Measured properties

Experiment gives Hf (atomisation enthalpy at 298 K, 298 K) a cohesive energy of 619.2 kJ/mol.

Experiment gives Sc (standard enthalpy of formation of gas, 298 K, 298.15 K) a cohesive energy of 377.8 kJ/mol.

Experiment gives C (standard atomization enthalpy) a cohesive energy of 715 kJ/mol.

Experiments find that Sc has a cohesive energy of 377.8 kJ/mol.

Experiments find that Pd (sublimation enthalpy at 25 C, 298 K) has a cohesive energy of 390 kJ/mol.

Experiments find that Na (enthalpy of atomization to monatomic gas at 298 K, 298 K) has a cohesive energy of 107.5 kJ/mol.

Experiments find that K (enthalpy of sublimation, 298 K) has a cohesive energy of 89 kJ/mol.

Experiment gives S (standard enthalpy of atomisation) a cohesive energy of 278.5 kJ/mol.

Experiments find that Fe (standard enthalpy of atomization, not 0 K) has a cohesive energy of 416 kJ/mol.

Experiments find that Sb (enthalpy of atomization at 298 K, from standard state, 298 K) has a cohesive energy of 264.4 kJ/mol.

Experiment gives Ru (sublimation enthalpy) a cohesive energy of 650 kJ/mol.

Experiments find that Ba (heat of atomisation) has a cohesive energy of 180 kJ/mol.